In the laboratory, Na2TeO3(H2O)5 (for Te, 78 K) shows a quadrupole splitting of 6.72 mm/s.
In the laboratory, Fe6(OH)12CO3 (green rust GR1, Fe(II) doublet D1, for Fe, 78 K) shows a quadrupole splitting of 2.97 mm/s.
According to lab measurements, BaFe2S3 (powder, for Fe, 298 K) has a quadrupole splitting of 0.56 mm/s.
In the laboratory, CdGa2Te4 (for Te) shows a quadrupole splitting of 3.4 mm/s.
In the laboratory, Bi1.6Fe0.4Ti2O7 (Fd-3m, pyrochlore, Fe3+ doublet 3, A site, 27% fraction, for Fe, 298 K) shows a quadrupole splitting of 0.974 mm/s.
In the laboratory, MgFeSiO4 (Pnma, powder, olivine, Fe2+ at M1, annealed at 800 C, for Fe, 573 K) shows a quadrupole splitting of 2.19 mm/s.
In the laboratory, Nd2Fe11.96Si2.04B (16k2 site, for Fe, 85 K) shows a quadrupole splitting of 0.296 mm/s.
According to lab measurements, TeVO4 (beta, for Te, 80 K) has a quadrupole splitting of 7 mm/s.
In the laboratory, Al2Si2O5(OH)4 (kaolinite, dilute Fe3+ substituting for Al, average of published data, for Fe) shows a quadrupole splitting of 0.52 mm/s.
According to lab measurements, Mg0.13Fe0.87SiO3 (Pbca, orthopyroxene, M2 site, for Fe, 77 K) has a quadrupole splitting of 2.04 mm/s.
In the laboratory, FeN0.105 (Fm-3m, austenite, Fe with one nearest N and N in second shell (ordered-model fit), for Fe) shows a quadrupole splitting of 0.37 mm/s.
In the laboratory, OsP2 (188Os 155.02 keV line, as eQVzz/4 with asymmetry factor, for Os) shows a quadrupole splitting of 2.93 mm/s.
In the laboratory, Na3Ir(NO2)4Cl2 (for Ir, 4.2 K) shows a quadrupole splitting of 2 mm/s.
In the laboratory, NaSn2F5 (for Sn, 80 K) shows a quadrupole splitting of 1.86 mm/s.
In the laboratory, FeF2 (P42/mnm, rutile, for Fe, 298 K) shows a quadrupole splitting of 2.79 mm/s.
In the laboratory, Ti2O3 (Fe3+ dopant in Ti2O3, for Fe) shows a quadrupole splitting of 0.5 mm/s.